Reported measurements

When Ga is measured, the cohesive energy is 268.79 kJ/mol. When Pr (atomization enthalpy at 298 K, not 0 K, 298 K) is measured, the cohesive energy is 356.9 kJ/mol.